KFeF3 (perovskite, cubic, 298 K) by measurement -> unit cell a = 4.122 Å
CrNb3Se6 (P63/mmc, powder, Co1/4NbSe2 type) by measurement -> unit cell c = 12.567 Å
PbBi4Te4S3 (clogauite-12H) by measurement -> unit cell a = 4.277 Å, c = 23.5 Å
BaYb0.5Pa0.5O3 ((NH4)3FeF6 type) by measurement -> unit cell a = 8.678 Å
O2 (γ-O) by measurement -> unit cell a = 6.83 Å
PbLu3Nb6Cl15O6 (Pn-3, 293 K) by measurement -> unit cell a = 13.833 Å
LiYbF4 (I41/a, scheelite) by measurement -> unit cell a = 5.134 Å, c = 10.588 Å
CuITe (I41/amd, tetragonal) by measurement -> unit cell a = 17.08 Å, c = 4.87 Å